[experimental] ZnO (film, 1.1e+18 carriers per cm³, p-type, N-doped): hole mobility = 0.34 cm²/(V s)
[experimental] FeSi2 (Cmce, polycrystal, β, Mn-doped, positive Seebeck coefficient, bulk or thin film, 298 K): hole mobility = 8 cm²/(V s)
[experimental] Cu2O (film, undoped, sputtered, as-grown, Hall, 298 K): hole mobility = 10 cm²/(V s)
[experimental] GaSb (zincblende, 300 K): hole mobility = 800 cm²/(V s)
[experimental] InP (2.7e+18 carriers per cm³, p-type, Zn-doped, 300 K): hole mobility = 67.3 cm²/(V s)
[experimental] Ba2BiTaO6 (film, double perovskite, highest reported, epitaxial film by PLD): hole mobility = 30 cm²/(V s)
[experimental] SiC (P63mc, film, 1e+18 carriers per cm³, 4H, p-type, Al-doped epilayer): hole mobility = 90 cm²/(V s)
[experimental] Si (lightly doped, approximate): hole mobility = 470 cm²/(V s)
[experimental] Pb0.98K0.02Te0.70Se0.25S0.05 (4.3e+19 carriers per cm³, Hall, 298 K): hole mobility = 224.97 cm²/(V s)
[experimental] TiO2 (1200 K): hole mobility = 1e-05 cm²/(V s)
[experimental] ZnCr2Se4 (Fd-3m, 3.9e+16 carriers per cm³, spinel, undoped, not annealed, Hall, 298 K): hole mobility = 4 cm²/(V s)
[experimental] Ag2GeTe3 (8e+17 carriers per cm³, 300 K): hole mobility = 720 cm²/(V s)
[experimental] Bi2Te3 (1.8e+19 carriers per cm³, p-type, undoped, grown from melt with 60.35 mol% Te, 298 K): hole mobility = 226 cm²/(V s)
[experimental] Si (pure material, 300 K): hole mobility = 450 cm²/(V s)
[experimental] ZnSnAs2 (I-42d, chalcopyrite): hole mobility = 200 cm²/(V s)
[experimental] PbTe (film, 2e+17 carriers per cm³, p-type, epitaxial on BaF2, In-implanted and annealed, 300 K): hole mobility = 930 cm²/(V s)
[experimental] GaAs (high purity, low field, Hall, 300 K): hole mobility = 400 cm²/(V s)
[experimental] CdS0.27Te0.73 (film, 6.4e+15 carriers per cm³, p-type, co-sputtered film, Hall): hole mobility = 13.9 cm²/(V s)
[experimental] InAs (bulk, approximate value, 300 K): hole mobility = 460 cm²/(V s)
[experimental] ZnO (film, p-type, N-doped, MBE, Hall, 298 K): hole mobility = 2 cm²/(V s)
[experimental] SnSe (polycrystal, 1.9e+17 carriers per cm³, undoped, ball-milled 20 h, sintered 0.5 h, Hall): hole mobility = 1.16 cm²/(V s)
[experimental] Si (lattice-scattering-limited (high purity), drift, 300 K): hole mobility = 480 cm²/(V s)
[experimental] LaCrO3 (Mg-doped (2-10 at%), small-polaron hopping, approximate, from conductivity versus carrier concentration, 1573 K): hole mobility = 0.05 cm²/(V s)
[experimental] ZnS (F-43m, zincblende): hole mobility = 72 cm²/(V s)
[experimental] Si (intrinsic, lattice mobility, 300 K): hole mobility = 450 cm²/(V s)
[experimental] GaAs (impurity-free, nondegenerate, Hall, 300 K): hole mobility = 420 cm²/(V s)
[experimental] Ge (listed as (light) hole mobility, 298 K): hole mobility = 1820 cm²/(V s)
[experimental] C (Fd-3m, diamond, boron-implanted layer in homoepitaxial CVD diamond, highest value, 300 K): hole mobility = 1150 cm²/(V s)
[experimental] CdTe (undoped, 300 K): hole mobility = 100 cm²/(V s)
[experimental] YB66 (Hall, 300 K): hole mobility = 10 cm²/(V s)
[experimental] InSb (F-43m, zinc blende): hole mobility = 700 cm²/(V s)
[experimental] SiO2 (amorphous, film, thermal oxide, approximate): hole mobility = 2e-05 cm²/(V s)